{"formula": "La0.667Ba0.333MnO3 (perovskite)", "source": "lab-measured", "Curie temperature [K]": 337}
{"formula": "TbAl2 (Fd-3m, cubic Laves (MgCu2 type))", "source": "lab-measured", "Curie temperature [K]": 108}
{"formula": "BaTi0.6Fe0.4O3 (ceramic, Fe-doped BaTiO3, tetragonal)", "source": "lab-measured", "Curie temperature [K]": 800}
{"formula": "BiMnO3 (C2/c, monoclinic perovskite)", "source": "lab-measured", "Curie temperature [K]": 102}
{"formula": "Co", "source": "lab-measured", "Curie temperature [K]": 1380}
{"formula": "Gd0.8Tb0.2", "source": "lab-measured", "Curie temperature [K]": 282}
{"formula": "Pr2Co13Fe4", "source": "lab-measured", "Curie temperature [K]": 1150}
{"formula": "Gd5Si2Ge2 (polycrystal, on heating, first-order magnetostructural transition)", "source": "lab-measured", "Curie temperature [K]": 288}
{"formula": "Gd2.71S4", "source": "lab-measured", "Curie temperature [K]": 21}
{"formula": "Pr0.7Ca0.2Sr0.1MnO3 (powder, paramagnetic insulator to ferromagnetic metal transition)", "source": "lab-measured", "Curie temperature [K]": 170}
{"formula": "SrFe12O19 (magnetoplumbite)", "source": "lab-measured", "Curie temperature [K]": 731}
{"formula": "Pr3Co11B4 (P6/mmm)", "source": "lab-measured", "Curie temperature [K]": 390}